Reported measurements

Researchers measured SiC (298 K) and found that its Knoop hardness is 24.5 GPa.